Bandgap
- Ag8GeS6: 1.39 eV
- silver niobium oxide: 2.8 eV
- Ag2BaGeS4: 2.12 eV
- AgTlTe2: 0.6 eV